composition & method & density [g/cm³] \\
\hline
K2Mo3O10(H2O)3 (orthorhombic, X-ray density) & experiment & 3.05 \\
RhF6 (cubic) & experiment & 3.13 \\
Nb2GeC (P63/mmc, theoretical density from lattice parameters) & experiment & 7.7 \\
NaF (Fm-3m, halite type, X-ray density) & experiment & 2.839 \\
NaCa4(Al9Si27)O72(H2O)30 (stilbite) & experiment & 2.2 \\
LiFe5O8 (inverse spinel) & experiment & 4.752 \\
U (rounded to integer) & experiment & 19 \\
ClF3 (Pnma, 153 K) & experiment & 2.53 \\